Reported measurements

composition	density (measured) [g/cm³]
Ag3AsS3 (proustite, specific gravity of mineral)	5.57
NaCaB5O6(OH)6(H2O)5 (ulexite, specific gravity of mineral)	1.96
CuAl2 (I4/mcm, khatyrkite, calculated from X-ray cell, natural crystal with minor Zn)	4.42
GeTe (probably non-stoichiometric)	6.2
Mo2C (β, hcp)	9.18
P2O5 (crystalline)	2.72
Cu2GeS3 (L.T.)	4.46
Tl (hcp)	11.87
PbCl2 (Pnma, cotunnite, calculated from X-ray cell)	5.88
MnSO4(H2O)5 (293 K)	2.09
OsO4 (monoclinic, 295 K)	4.906
U3O8 (α, orthorhombic)	8.4
Pb3O4	9.19
CsI (Tl-doped scintillator)	4.51
TiC (cubic)	4.9
NiS2	4.39